Measured properties

Measurements on CaTiSiO5 (titanite, from specific gravity) yield a density of 3.53 g/cm³.

Measurements on Cu (from specific gravity) yield a density of 8.82 g/cm³.

Measurements on Ca2SiO4 (powder, α'_L) yield a density of 3.14 g/cm³.

Measurements on Li2Sr6CdSn4S16 (cubic, calculated from X-ray cell) yield a density of 3.774 g/cm³.